{"formula": "Cs2SnI6 (Fm-3m, polycrystal, cold-pressed pellet, intrinsic n-type, Hall, 300 K)", "source": "experimental", "electron mobility [cm²/(V s)]": 8.6}
{"formula": "VO2 (semiconducting, Hall, 298 K)", "source": "experimental", "electron mobility [cm²/(V s)]": 0.6}
{"formula": "Al0.7Ga0.3N (film, 3.3e+19 carriers per cm³, Si-doped, n-type, Hall, 298 K)", "source": "experimental", "electron mobility [cm²/(V s)]": 25}
{"formula": "InAs (relatively pure samples, Hall, 300 K)", "source": "experimental", "electron mobility [cm²/(V s)]": 30000}
{"formula": "CdTe (F-43m, zincblende, high purity, 300 K)", "source": "experimental", "electron mobility [cm²/(V s)]": 1050}
{"formula": "HgS (298 K)", "source": "experimental", "electron mobility [cm²/(V s)]": 250}
{"formula": "GaN (film, 6e+18 carriers per cm³, Si-doped, in the basal plane, Hall, 300 K)", "source": "experimental", "electron mobility [cm²/(V s)]": 173}
{"formula": "Ge (diamond, high-purity, drift, 77 K)", "source": "experimental", "electron mobility [cm²/(V s)]": 36000}
{"formula": "PtSb2 (Pa-3, pyrite, maximum of Hall mobility, Hall, 50 K)", "source": "experimental", "electron mobility [cm²/(V s)]": 2100}
{"formula": "SiC (6H, 300 K)", "source": "experimental", "electron mobility [cm²/(V s)]": 250}
{"formula": "Si (from conductivity measurements, 300 K)", "source": "experimental", "electron mobility [cm²/(V s)]": 1450}
{"formula": "Bi2S3 (Pnma, polycrystal, 3.8e+19 carriers per cm³, orthorhombic, n-type, doped with 0.5 wt% SnCl4, Hall, 298 K)", "source": "experimental", "electron mobility [cm²/(V s)]": 31.3}
{"formula": "Sn (semiconducting form, 298 K)", "source": "experimental", "electron mobility [cm²/(V s)]": 2500}
{"formula": "Ge (intrinsic)", "source": "experimental", "electron mobility [cm²/(V s)]": 3900}
{"formula": "AgCl (300 K)", "source": "experimental", "electron mobility [cm²/(V s)]": 50}
{"formula": "Ti0.85Nb0.15O2 (film, 2.4e+21 carriers per cm³, epitaxial on SrTiO3(100), sputtered, degenerate n-type)", "source": "experimental", "electron mobility [cm²/(V s)]": 7.9}